{"formula": "NbC0.908 (ceramic, pressed and sintered powder, 298 K)", "source": "measured", "resistivity [μΩ cm]": 90}
{"formula": "Ta (Im-3m, bcc, ideal resistivity, impurity part subtracted, 273.15 K)", "source": "measured", "resistivity [μΩ cm]": 12}
{"formula": "Sn (pure)", "source": "measured", "resistivity [μΩ cm]": 11}
{"formula": "Er (at standard temperature, along a)", "source": "measured", "resistivity [μΩ cm]": 88}
{"formula": "W (273 K)", "source": "measured", "resistivity [μΩ cm]": 4.8}
{"formula": "Ag (200 K)", "source": "measured", "resistivity [μΩ cm]": 1}
{"formula": "Sb (288 K)", "source": "measured", "resistivity [μΩ cm]": 40}
{"formula": "Fe (ideal part, residual resistivity excluded, 273 K)", "source": "measured", "resistivity [μΩ cm]": 8.7}
{"formula": "Pd0.95Ag0.05 (300 K)", "source": "measured", "resistivity [μΩ cm]": 20}
{"formula": "Hf (hcp)", "source": "measured", "resistivity [μΩ cm]": 36}
{"formula": "Cs (273 K)", "source": "measured", "resistivity [μΩ cm]": 18}
{"formula": "Al (fcc, 293 K)", "source": "measured", "resistivity [μΩ cm]": 2.7}
{"formula": "YSi2 (film, 293 K)", "source": "measured", "resistivity [μΩ cm]": 50}
{"formula": "Ba (ideal, residual resistivity subtracted, 295 K)", "source": "measured", "resistivity [μΩ cm]": 39}
{"formula": "Pu (β, temperature not stated; high-temperature phases above room temperature)", "source": "measured", "resistivity [μΩ cm]": 117}
{"formula": "Ni (99.95%+ purity including Co, 293 K)", "source": "measured", "resistivity [μΩ cm]": 6.8}